{"formula": "LiNbO3 (optical absorption)", "source": "experimental", "optical gap [eV]": 4.0}
{"formula": "TiO2 (I41/amd, film, anatase, indirect; sputtered, slightly porous film, transmittance)", "source": "experimental", "optical gap [eV]": 3.3}
{"formula": "MoSe2 (monolayer, A exciton energy, spectroscopic ellipsometry)", "source": "experimental", "optical gap [eV]": 1.62}
{"formula": "Cu2O (film, passive film)", "source": "experimental", "optical gap [eV]": 1.86}
{"formula": "LaAlO3 (optical absorption)", "source": "experimental", "optical gap [eV]": 5.6}
{"formula": "Sr0.895La0.07TiO3 (Tauc plot assuming indirect gap, UV-Vis diffuse reflectance)", "source": "experimental", "optical gap [eV]": 3.14}
{"formula": "Pb5S2I6 (C2/m, approximate value, reflection spectra)", "source": "experimental", "optical gap [eV]": 2.0}
{"formula": "TiO2 (rutile, direct transitions)", "source": "experimental", "optical gap [eV]": 3.2}
{"formula": "LaLuO3 (amorphous, film, internal photoemission and photoconductivity)", "source": "experimental", "optical gap [eV]": 5.2}
{"formula": "CdS (powder, direct, bulk powder, photoacoustic spectroscopy)", "source": "experimental", "optical gap [eV]": 2.39}
{"formula": "Sb2Se3 (film, indirect, chemical bath deposited, optical absorption)", "source": "experimental", "optical gap [eV]": 1.16}
{"formula": "K4Nb6O17 (from absorption edge at 348 nm, diffuse reflectance UV-Vis)", "source": "experimental", "optical gap [eV]": 3.55}
{"formula": "Cu28.46Zn11.30Mg1.78Sn11.14S11.46Se35.87 (film, direct, EDS composition, annealed at 500 C, optical absorption Tauc plot)", "source": "experimental", "optical gap [eV]": 1.04}
{"formula": "Tb2O3 (optical)", "source": "experimental", "optical gap [eV]": 3.8}
{"formula": "CdS (film, hexagonal, chemical bath film, Cu-coated, annealed in air at 250 C, Cu-doped, transmittance derivative)", "source": "experimental", "optical gap [eV]": 2.56}
{"formula": "AgGa0.9In0.1S2 (Pt-loaded photocatalyst)", "source": "experimental", "optical gap [eV]": 2.4}
{"formula": "ZnS (film, chemical bath deposited)", "source": "experimental", "optical gap [eV]": 3.53}
{"formula": "HfS2 (P-3m1, C6)", "source": "experimental", "optical gap [eV]": 1.96}
{"formula": "SrTiO3 (Pm-3m, cubic perovskite, reflectivity peak (shoulder), reflectivity, 296 K)", "source": "experimental", "optical gap [eV]": 3.2}
{"formula": "CuInSe2", "source": "experimental", "optical gap [eV]": 1.05}
{"formula": "AgBr", "source": "experimental", "optical gap [eV]": 2.5}
{"formula": "ZnS (approximate value, optical absorption edge)", "source": "experimental", "optical gap [eV]": 3.6}
{"formula": "CdSe0.4Te0.6 (film, direct, sintered nanocrystal film, CdCl2 treated, Tauc plot)", "source": "experimental", "optical gap [eV]": 1.38}
{"formula": "Eu3S4 (I-43d, Th3P4 type, optical absorption edge)", "source": "experimental", "optical gap [eV]": 1.7}